Experimental results

La3Ga5SiO14 (Nd-doped laser crystal) | experimental | melting point 1470 °C
Na2O (Fm-3m, anti-CaF2 type) | experimental | melting point 1132 °C
UO2Cl2 (in HCl/Cl2 atmosphere) | experimental | melting point 578 °C
Na2HPO4(H2O)12 | experimental | melting point 40 °C
Cs3BiBr6 (congruent) | experimental | melting point 620 °C
Li2BeF4 | experimental | melting point 458 °C
CuTi2 (I4/mmm, γ, MoSi2 type, congruent) | experimental | melting point 1010 °C
Pb (fcc) | experimental | melting point 327.5 °C
KI (Tl-activated) | experimental | melting point 686 °C
NaF (Fm-3m, NaCl type) | experimental | melting point 992 °C
CaSiO3 (α) | experimental | melting point 1544 °C
Al3Ni (incongruent (peritectic), Ni contained 1.9% Co) | experimental | melting point 842 °C
NaI | experimental | melting point 660 °C
Al2O3 (powder, purity above 99 wt%) | experimental | melting point 2040 °C
Ca0.97Yb0.03F2.03 (Fm-3m, ceramic, fluorite) | experimental | melting point 1417 °C
Bi2S3 (bismuthinite) | experimental | melting point 760 °C
NaI (thallium-activated) | experimental | melting point 651 °C
AgSbSe2 (cubic) | experimental | melting point 611 °C
Cr0.88Mo0.12 (minimum of solid-solution melting curve) | experimental | melting point 1860 °C
Zn(NH3)2Cl2 (orthorhombic) | experimental | melting point 210.8 °C
WC (simple hexagonal) | experimental | melting point 2867 °C
Ge (Fd-3m, diamond) | experimental | melting point 936 °C
KCN | experimental | melting point 635 °C
SbBr3 | experimental | melting point 93 °C
BaS | experimental | melting point 2230 °C
RbBr (Fm-3m, B1) | experimental | melting point 680 °C
BaF2 (cubic) | experimental | melting point 1355 °C
FeCl3(H2O)2.5 (congruent, hydrate in water system) | experimental | melting point 56 °C
(NH4)2Ce(NO3)5(H2O)4 (monoclinic) | experimental | melting point 74 °C
Tl4GeSe4 (congruent) | experimental | melting point 382 °C
K2Si4O9 | experimental | melting point 770 °C
Si | experimental | melting point 1413 °C